Experimental results

As measured, Pb3(SeO3)(SeO2OH)Cl3 (monoclinic) is found to have a monoclinic angle β of 99.057 °.
Te3Cl2 was studied experimentally, and its monoclinic angle β equals 100.74 °.
Ga(PO3)3 (monoclinic) was studied experimentally, and its monoclinic angle β equals 105.89 °.
As measured, K2FeCl4(H2O)2 (douglasite) is found to have a monoclinic angle β of 105 °.
NaAl(SO4)2(H2O)6 (tamarugite) was studied experimentally, and its monoclinic angle β equals 95.2 °.
Be2(AsO4)(OH)(H2O)4 (bearsite) was studied experimentally, and its monoclinic angle β equals 98 °.
As measured, Zn(PO3)2 (polymorph with the long 16.36 A c axis) is found to have a monoclinic angle β of 92.23 °.
Na3In(PO4)2 (α (low-temperature, monoclinic), alternative cell setting) was studied experimentally, and its monoclinic angle β equals 92.355 °.